Measured properties

| composition | resistivity [μΩ cm], lab-measured |
|---|---|
| Nb (293 K) | 13 |
| Ag0.497Pd0.503 (polycrystal, 293 K) | 31 |